Laboratory data

Ca2B6O11(H2O)5 (at 486 nm, colemanite, least principal value) by measurement -> refractive index 1.6
SiO2 (at 589 nm, quartz, single listed value) by measurement -> refractive index 1.5
Ni (at 2250 nm) by measurement -> refractive index 4
InP (at 746.9 nm, 524 K) by measurement -> refractive index 3.5
K2Cu(SO4)2(H2O)6 (at 671 nm, middle principal value) by measurement -> refractive index 1.5
Al4C3 by measurement -> refractive index 2.7
Al(OH)3 (at 589 nm, bayerite, mean index, precipitate dried with alcohol and ether) by measurement -> refractive index 1.6
AlN (polycrystal, at 250 nm) by measurement -> refractive index 2.2
Fe4As2O11 (at 589 nm, angelellite) by measurement -> refractive index 2.2
SiO2 (tridymite) by measurement -> refractive index 1.5
LiF (at 10000 nm) by measurement -> refractive index 1.1
PbUO2SiO4(H2O) (at 589 nm, kasolite, middle principal value) by measurement -> refractive index 1.9
(NH4)2Ca2V10O28(H2O)15 (at 589 nm, greatest principal value) by measurement -> refractive index 1.8
GaP by measurement -> refractive index 2.9
Na6MgB24O40(H2O)22 (P21/m, at 589 nm, rivadavite, middle principal value) by measurement -> refractive index 1.5
ZnMn2O4 (I41/amd, at 589 nm, hetaerolite, in the basal plane) by measurement -> refractive index 2.3
InP (at band gap photon energy) by measurement -> refractive index 3.4
Ca10(PO4)6Cl2 (at 589 nm, chlorapatite, natural mineral, along c) by measurement -> refractive index 1.7
MgB2O4(H2O)3 (P42, at 589 nm, pinnoite, least principal value) by measurement -> refractive index 1.6
LiYF4 (at 1000 nm, tetragonal, average over directions) by measurement -> refractive index 1.4
Bi4Ti3O12 by measurement -> refractive index 2.6
CeCO3F (at 589 nm, bastnaesite, natural mineral, Ce partly replaced by other rare earths, along c) by measurement -> refractive index 1.8
CdTe (typical value) by measurement -> refractive index 2.7
BP (F-43m, at 496 nm, zincblende, 298 K) by measurement -> refractive index 3.3
Be2BO3(OH) (at 535 nm, hambergite, middle principal value) by measurement -> refractive index 1.6
PbF2 (at 750 nm, cubic) by measurement -> refractive index 1.8
Fe(UO2)2(PO4)2(H2O)8 (at 589 nm, bassetite, greatest principal value) by measurement -> refractive index 1.6
KNO3 (at 589 nm, niter, middle principal value) by measurement -> refractive index 1.5
KNbO3 (at 632.8 nm, orthorhombic, along a, 298 K) by measurement -> refractive index 2.3
C (diamond, infrared ATR crystal) by measurement -> refractive index 2.4
Fe (at 484 nm, 298 K) by measurement -> refractive index 2.6
MgF2 (at 589 nm, sellaite, single listed index) by measurement -> refractive index 1.4